Measured properties

| compound | birefringence, measured |
|---|---|
| MnCO3 (R-3c, at 589 nm, rhodochrosite) | 0.22 |
| NaAlSi3O8 (at 589 nm, high albite) | 0.007 |
| SiO2 (quartz (amethyst)) | 0.009 |
| LiB3O5 | 0.04 |
| CaCO3 (R-3c, at 589 nm, calcite, negative uniaxial) | 0.172 |
| TiO2 (P42/mnm, at 1500 nm, rutile) | 0.25 |
| SiO2 (α-quartz, average value for the natural mineral) | 0.009 |
| AgGaSe2 (at 1064.2 nm, approximate, uniaxial) | 0.022 |
| PbMoO4 (at 589 nm, wulfenite) | 0.122 |
| NaAlSi2O6(H2O) (at 589 nm, analcite, anomalous, natural sample) | 0.0003 |
| ZnGeP2 (positive (ne > no)) | 0.039 |
| Al2O3 (R-3c, corundum, ruby and sapphire varieties) | 0.008 |
| SrSO4 (at 589 nm, celestine) | 0.011 |
| S (at 589 nm, sulphur, gamma minus alpha) | 0.287 |
| Al2O3 (corundum, colourless sapphire) | 0.008 |
| Ca2MgSi2O7 (at 589 nm, åkermanite, approximate value) | 0.008 |